Values from experiment

compound	Curie temperature (experimental) [K]
Cr11Ge19	86
UCu0.9Sb2	113
Ca2FeReO6 (monoclinic double perovskite)	540
La0.7Sr0.15Ba0.15MnO3	316
Cu2MnAl (bcc)	610